Measured properties

formula, source, superconducting temperature [K]
"Nb0.8Sn0.2 (Pm-3n, A15)", experimental, 7.2
La0.78Ni0.22 (amorphous), experimental, 3
DyNi2B2C, experimental, 6
LaZn, experimental, 1.04
UNi2Al3, experimental, 1.06
Ba2Ca4Cu5O12, experimental, 90
In (zero field), experimental, 3.404
"Pd2Hf0.5Y0.5Al (polycrystal, Heusler, transition midpoint)", experimental, 2.9
"Bi2.2Sr2Ca0.8Cu2O8 (orthorhombic, oxygen content 8+delta)", experimental, 84
RhBi4, experimental, 2.7
"Tl2Ba2Ca2Cu3O10 (ceramic, 2223, zero resistance)", experimental, 119
YBa2Cu3O7 (transition width 2 K), experimental, 92.5
"SnTa2V (Pm-3n, A15)", experimental, 3.7
Cd0.18Tl0.82, experimental, 2.54
"Ba2Eu0.9Y0.1Cu3O7 (orthorhombic 1-2-3 perovskite, transition midpoint; oxygen content printed as 6+x, O7 nominal)", experimental, 94.5
"CuS (P63/mmc, covellite)", experimental, 1.6
"NbN0.92 (Fm-3m, B1 (NaCl type))", experimental, 16.3
MgMo6S8 (Chevrel), experimental, 3.5
"AlNb3 (Pm-3n, ceramic, A15, sintered)", experimental, 17.1
YBa2Cu3O7 (oxygen content near 7), experimental, 93
PbMo6Se8 (Chevrel phase), experimental, 3.6
"Ga (amorphous, film, highest value reached)", experimental, 8.6
"Nb0.65Ti0.35N0.87C0.011 (Fm-3m, B1 (NaCl), onset; metal ratio nominal, N and C contents analysed)", experimental, 17
GdBa2Cu3O7 (transition midpoint), experimental, 93.8